Reported measurements

Task: give the experimental result for NaMgF3 (orthorhombic perovskite, 298 K).
Answer: elastic constant C33 143 GPa

Task: give the experimental result for Pr (hexagonal, 298 K).
Answer: elastic constant C33 57.4 GPa

Q: What elastic constant C33 has been measured for Be (P63/mmc, hcp, 298 K)?
A: 336 GPa.

Q: What elastic constant C33 has been measured for AlN (hexagonal, extracted by fitting measured SAW data)?
A: 362 GPa.

Q: What elastic constant C33 has been measured for Mg (hexagonal, isothermal, 293 K)?
A: 61 GPa.

Task: give the experimental result for H2O (P63/mmc, ice Ih, 257 K).
Answer: elastic constant C33 15.01 GPa

Q: What elastic constant C33 has been measured for Ca5(PO4)3F (fluorapatite, natural crystal, 298 K)?
A: 180.5 GPa.

Task: give the experimental result for NaMgF3 (perovskite, 298 K).
Answer: elastic constant C33 143 GPa

Task: give the experimental result for MgSiO3 (enstatite (orthorhombic)).
Answer: elastic constant C33 214 GPa

Q: What elastic constant C33 has been measured for GaN (P63mc, film, wurtzite, on sapphire)?
A: 381 GPa.

Task: give the experimental result for Mg1.84Fe0.15SiO4 (olivine).
Answer: elastic constant C33 238 GPa

Task: give the experimental result for Al6Si2O13 (mullite).
Answer: elastic constant C33 352.1 GPa

Task: give the experimental result for CaMoO4 (tetragonal 4/m).
Answer: elastic constant C33 126.5 GPa

Task: give the experimental result for Zn (hexagonal, 77 K).
Answer: elastic constant C33 67.66 GPa

Task: give the experimental result for KH2PO4.
Answer: elastic constant C33 56.8 GPa

Task: give the experimental result for Mg (P63/mmc, hcp).
Answer: elastic constant C33 66.45 GPa

Q: What elastic constant C33 has been measured for U (orthorhombic, 298 K)?
A: 267 GPa.

Task: give the experimental result for TiB2 (P6/mmm, hexagonal).
Answer: elastic constant C33 462 GPa

Task: give the experimental result for ZnO (P63mc, wurtzite).
Answer: elastic constant C33 217 GPa

Q: What elastic constant C33 has been measured for SiO2 (α quartz)?
A: 106 GPa.

Q: What elastic constant C33 has been measured for ScAlO3 (orthorhombic perovskite, orthorhombic axes, Pbnm setting)?
A: 395 GPa.

Q: What elastic constant C33 has been measured for Al2O3?
A: 498 GPa.

Q: What elastic constant C33 has been measured for AlN?
A: 389 GPa.

Task: give the experimental result for TiO2 (rutile).
Answer: elastic constant C33 479 GPa

Q: What elastic constant C33 has been measured for Ca(OH)2 (P-3m1, portlandite)?
A: 33.6 GPa.

Task: give the experimental result for KY(WO4)2 (dielectric axes frame, X=Nm, Y=Ng, Z=Np).
Answer: elastic constant C33 176.8 GPa

Q: What elastic constant C33 has been measured for Ag3AsS3 (proustite, 293 K)?
A: 36.4 GPa.

Task: give the experimental result for Zn (hcp).
Answer: elastic constant C33 61 GPa

Task: give the experimental result for NbSe2.
Answer: elastic constant C33 54 GPa

Task: give the experimental result for Ni2SiO4 (olivine, 298 K).
Answer: elastic constant C33 253 GPa

Task: give the experimental result for Ti (hexagonal, adiabatic, 298 K).
Answer: elastic constant C33 181 GPa

Task: give the experimental result for PbMoO4 (I41/a, 298 K).
Answer: elastic constant C33 92 GPa